{"formula": "Ga0.8Al0.2As (wavelength not stated; laser waveguide layer)", "source": "measured", "refractive index": 3.45}
{"formula": "CuSiF6(H2O)6 (at 656 nm, in the basal plane)", "source": "measured", "refractive index": 1.4074}
{"formula": "Na2Mg(SO4)2(H2O)5 (P21/c, at 589 nm, konyaite, least principal value)", "source": "measured", "refractive index": 1.464}
{"formula": "AlP (at wavelength near the band-gap wavelength, 298 K)", "source": "measured", "refractive index": 3}
{"formula": "ZnPu(NO3)6(H2O)8 (at 589 nm, greatest principal value)", "source": "measured", "refractive index": 1.57}
{"formula": "ZnS (at 10600 nm)", "source": "measured", "refractive index": 2.15}
{"formula": "GaSb (F-43m, at 10000 nm, zincblende)", "source": "measured", "refractive index": 3.84}
{"formula": "CaCO3 (at 589 nm, aragonite, average over directions)", "source": "measured", "refractive index": 1.63}